## Fe3O4 (magnetite)
Experimental results
nanoindentation hardness: 10.2 GPa

## C (amorphous, film, cathodic arc carbon, over 50% sp3, highest value with pulsed bias, 298 K)
Experimental results
nanoindentation hardness: 45 GPa